## SmCo3.9BH2.6 (P6/mmm, CeCo4B type, 298 K)
Measured results
unit cell: a = 5.231 Å, c = 7.044 Å

## LiI (Fm-3m, rock-salt)
Measured results
unit cell: a = 6.05 Å